{"formula": "UO2 (for O, 723 to 873 K)", "source": "lab-measured", "diffusion prefactor D0 [cm²/s]": 2.6e-05}
{"formula": "Fe (Fm-3m, polycrystal, γ, for Sn, 1197 to 1653 K)", "source": "lab-measured", "diffusion prefactor D0 [cm²/s]": 0.845}
{"formula": "Fe0.865Al0.135 (polycrystal, for Co)", "source": "lab-measured", "diffusion prefactor D0 [cm²/s]": 6.8}
{"formula": "Fe (Im-3m, α, ferromagnetic, for Sn, 900 to 1023 K)", "source": "lab-measured", "diffusion prefactor D0 [cm²/s]": 61000}
{"formula": "Zr (Im-3m, polycrystal, β, for Cr, 1187 to 1513 K)", "source": "lab-measured", "diffusion prefactor D0 [cm²/s]": 0.007}
{"formula": "Zr (α, for O, 923 to 1773 K)", "source": "lab-measured", "diffusion prefactor D0 [cm²/s]": 16.5}
{"formula": "Pb (dilute, for Pb)", "source": "lab-measured", "diffusion prefactor D0 [cm²/s]": 0.28}
{"formula": "KC8 (stage-1 graphite intercalation compound, liquid-like disordered K layer, for K, 623 to 698 K)", "source": "lab-measured", "diffusion prefactor D0 [cm²/s]": 0.0016}